Reported measurements

Researchers measured Tl2Ba2Ca2Cu3O10 (approximate) and found that its superconducting temperature is 125 K.
Researchers measured V and found that its superconducting temperature is 5.52 K.
When YBa2Cu3O7 (oxygen content 7-delta) is measured, the superconducting temperature is 93 K.
When Tl2Ba2CaCu2O8 (powder, 2122, onset of diamagnetism at 100 G; calcined 850 C 10 min; oxygen content not determined) is measured, the superconducting temperature is 110 K.